formula & method & Young's modulus [GPa] \\
\hline
C (Fd-3m, polycrystal, diamond, CVD film, 60-270 um thick) & experiment & 1072 \\
Pr (low reliability) & experiment & 35.2 \\
TaBe12 (1533 K) & experiment & 165 \\
Ta (polycrystal, 473 K) & experiment & 180 \\
CoCrFeNi (polycrystal) & experiment & 215 \\
UO2 (ceramic, sintered, 297 K) & experiment & 183 \\
C (P63/mmc, graphite, in the basal plane, 298 K) & experiment & 1020 \\
Ni (polycrystal, nanocrystalline electrodeposit, grain size 167 nm, quasi-isotropic) & experiment & 209.7 \\
B4C (rhombohedral, 293 K) & experiment & 450 \\
SrF2 & experiment & 84 \\
Ta (film, thin coating, possibly lowered by substrate influence) & experiment & 127 \\
Cu (Hill average from measured single-crystal constants, 298 K) & experiment & 126.7 \\
C (Fd-3m, film, diamond, polycrystalline optical-grade CVD film, average of six samples) & experiment & 1180 \\
Fe (99.97% pure, annealed) & experiment & 204.77 \\
ZnS (polycrystal) & experiment & 97 \\
GaAs (along [110], 298 K) & experiment & 122 \\
Al (polycrystal, 99.992% Al sheet, H111 temper) & experiment & 69 \\
Si3N4 (ceramic, bearing-grade ceramic, density 3.07-3.21 g/cm3, 293 K) & experiment & 310 \\
Nb & experiment & 103 \\
Si3N4 (whisker, along its axis, 298 K) & experiment & 385 \\
Ni (298 K) & experiment & 205.94 \\
MoS2 (film, RF-sputtered ~100 nm film on SiO2, vertically grown crystallites, indentation depth 0-90 nm, 298 K) & experiment & 136 \\
BeO (ceramic, 99.5% purity substrate) & experiment & 351 \\
Al2O3 (ceramic, 96% purity) & experiment & 344 \\
Al2O3 (ceramic, 99.7% purity, sintered) & experiment & 350 \\
NaCl (polycrystal, cubic, polycrystalline average calculated from single-crystal elastic data, 293 K) & experiment & 38 \\
ZnO (approximate, value used for microwire) & experiment & 129 \\
C (diamond, along [111], 300 K) & experiment & 1160 \\
Al (Fm-3m, fcc, 293 K) & experiment & 72 \\
Al (substrate) & experiment & 77 \\
MoNbTaVW (from compression stress-strain curve, 296 K) & experiment & 180 \\
KCl (polycrystal, cubic, polycrystalline average calculated from single-crystal elastic data, 293 K) & experiment & 25 \\